Laboratory data

In the laboratory, CuAlO2 (4e+15 carriers per cm³, delafossite, undoped bulk) shows a hole mobility of 5.4 cm²/(V s). According to lab measurements, Cu2O (film, undoped, sputtered, annealed at 900 C, Hall, 298 K) has a hole mobility of 50 cm²/(V s). According to lab measurements, CdS (300 K) has a hole mobility of 10 cm²/(V s). In the laboratory, AlSb (pulled, est. impurities 4e16 cm-3, 77 K) shows a hole mobility of 3700 cm²/(V s). According to lab measurements, LaCuOSe (film, 2e+20 carriers per cm³, heavily Mg-doped, degenerate, approximate) has a hole mobility of 4 cm²/(V s). In the laboratory, Bi1.04Cu1.05Se0.99Cl0.01O (1.1e+17 carriers per cm³, p-type at this temperature, mixed conduction, Hall, 300 K) shows a hole mobility of 1.79 cm²/(V s). According to lab measurements, TlBr (300 K) has a hole mobility of 9 cm²/(V s). According to lab measurements, HgTe has a hole mobility of 300 cm²/(V s). According to lab measurements, Ga0.47In0.53As (film, 6e+17 carriers per cm³, p-type, Zn-doped epilayer on InP, Hall, 300 K) has a hole mobility of 400 cm²/(V s). In the laboratory, GaP (p-type, highest measured value, 298 K) shows a hole mobility of 150 cm²/(V s). In the laboratory, ZnSe (cubic, 298 K) shows a hole mobility of 30 cm²/(V s). In the laboratory, GaAs (8.6e+15 carriers per cm³, p-type, neutron transmutation doped, compensated, annealed 830 C, Hall, 298 K) shows a hole mobility of 242 cm²/(V s). In the laboratory, InP (F-43m, 1e+17 carriers per cm³, zincblende, 77 K) shows a hole mobility of 600 cm²/(V s). According to lab measurements, CdTe (F-43m, zinc blende, approximate) has a hole mobility of 100 cm²/(V s). According to lab measurements, Cu2GeS3 (diamond type, p-type) has a hole mobility of 360 cm²/(V s). In the laboratory, CsPbI3 (1D perovskite) shows a hole mobility of 30.4 cm²/(V s).